As measured, ZrO2 (773 K) is found to have a thermal conductivity of 2.1 W/(m K).

Gd2Zr2O7 (dense, 1273 K) was studied experimentally, and its thermal conductivity equals 1.1 W/(m K).

P (black phosphorus, thickness above 15 nm, along armchair) was studied experimentally, and its thermal conductivity equals 20 W/(m K).

Pb (10 K) was studied experimentally, and its thermal conductivity equals 177.1 W/(m K).

Er (273 K) was studied experimentally, and its thermal conductivity equals 14 W/(m K).

Fe2B was studied experimentally, and its thermal conductivity equals 20.7 W/(m K).

C (amorphous, 100 K) was studied experimentally, and its thermal conductivity equals 0.675 W/(m K).

W (373 K) was studied experimentally, and its thermal conductivity equals 167 W/(m K).

Y3Al5O12 was studied experimentally, and its thermal conductivity equals 9.8 W/(m K).

As measured, ZrN (typical recommended value, 773 K) is found to have a thermal conductivity of 22.5 W/(m K).

Ag (77 K) was studied experimentally, and its thermal conductivity equals 530 W/(m K).

As measured, YBa2Cu3O7 (oxygen content 7-y, 300 K) is found to have a thermal conductivity of 4 W/(m K).

USi3 (cubic, 349.8 K) was studied experimentally, and its thermal conductivity equals 14.7 W/(m K).

As measured, PbTe (polycrystal, 9.5e+17 carriers per cm³, total, p-type, undoped, spark plasma sintered, 100 nm to 1 um grains, 95% dense, 298 K) is found to have a thermal conductivity of 2.2 W/(m K).

V (bcc) was studied experimentally, and its thermal conductivity equals 31.6 W/(m K).

Sn (pure, 293 K) was studied experimentally, and its thermal conductivity equals 64 W/(m K).